formula & method & thermal conductivity [W/(m K)] \\
\hline
Y3Al5O12 (ceramic, 298 K) & experiment & 11 \\
Mg (873 K) & experiment & 131 \\
Fe (473 K) & experiment & 61 \\
SiC (ceramic, sintered) & experiment & 100 \\
TiO2 (I41/amd, film, anatase, 300 nm polycrystalline sputtered film, through-thickness, electrical conductivity below 3 S/m) & experiment & 5.7 \\
Ni (1400 K) & experiment & 80 \\
LiNO3 (solid phase) & experiment & 1.4 \\
Bi (373 K) & experiment & 6.9 \\
La2Zr2O7 (Fd-3m, pyrochlore, 1473 K) & experiment & 1.6 \\
Fe (bcc, 273 K) & experiment & 79 \\
Fe (76 K) & experiment & 180 \\
Cu3SbSe4 (total thermal conductivity, 300 K) & experiment & 3.1 \\
SiO2 (α-quartz, in the basal plane, 400 K) & experiment & 5 \\
GdVO4 (1% Nd-doped, in the basal plane) & experiment & 9.6 \\
Al2O3 (R-3c, sapphire, doped with 0.1 wt% Ti) & experiment & 28 \\
Fe (Armco iron, 99.75% pure, 300 K) & experiment & 73 \\
CaSO4(H2O)2 (gypsum, average of literature measurements, mostly 20-35 C, 298 K) & experiment & 2.7 \\
ReSi (298 K) & experiment & 24 \\
Mg (hcp, 293 K) & experiment & 154 \\
SiC (P63mc, 4H, 300 K) & experiment & 270 \\
PbZn0.01Se (lattice part, n-type, nominal composition, Zn interstitial clusters, 300 K) & experiment & 0.96 \\
Si3N4 (ceramic, pure dense) & experiment & 30 \\
ZnS (sphalerite) & experiment & 27 \\
Tl (pure, 373.15 K) & experiment & 42 \\